{"formula": "Gd2O3 (C-type cubic, to A-type hexagonal, approximate)", "source": "experimental", "transition pressure [GPa]": 12}
{"formula": "Zr (P6/mmm, ω, to bcc)", "source": "experimental", "transition pressure [GPa]": 30}
{"formula": "MgSO4(H2O)7 (P212121, epsomite, first of four reported transitions, to unspecified high-pressure phase, approximate, 298 K)", "source": "experimental", "transition pressure [GPa]": 0.4}
{"formula": "Se (Se-II, to Se-III, starting from trigonal Se)", "source": "experimental", "transition pressure [GPa]": 23}
{"formula": "NaClO4 (between phases II and III, 293 K)", "source": "experimental", "transition pressure [GPa]": 2.8439}
{"formula": "TlNO3 (II, to phase III, 422.3 K)", "source": "experimental", "transition pressure [GPa]": 1.18}
{"formula": "KCl (Fm-3m, B1)", "source": "experimental", "transition pressure [GPa]": 1.9}
{"formula": "Ca (Fm-3m, fcc (Ca-I), to bcc (Ca-II), 298 K)", "source": "experimental", "transition pressure [GPa]": 20}
{"formula": "InSb (Cmcm superstructure, to Immm via intermediate Imma, on pressure increase, 298 K)", "source": "experimental", "transition pressure [GPa]": 9}
{"formula": "Si (simple hexagonal (Si V), to Si VI, approximate)", "source": "experimental", "transition pressure [GPa]": 37}
{"formula": "KNbO3 (from third high-pressure crystalline phase to amorphous, 298 K)", "source": "experimental", "transition pressure [GPa]": 15}
{"formula": "Gd (volume-collapse transition to low-symmetry high-pressure structure)", "source": "experimental", "transition pressure [GPa]": 59}
{"formula": "ZnO (P63mc, wurtzite, to NaCl structure, half transformed, increasing pressure)", "source": "experimental", "transition pressure [GPa]": 8.7}
{"formula": "Ca2RuO4 (Pbca, S-Pbca, to L-Pbca, insulator to metal, 300 K)", "source": "experimental", "transition pressure [GPa]": 0.5}
{"formula": "Bi (II, to Bi III, 298 K)", "source": "experimental", "transition pressure [GPa]": 2.7}
{"formula": "Na (Im-3m, bcc, to fcc, approximate)", "source": "experimental", "transition pressure [GPa]": 65}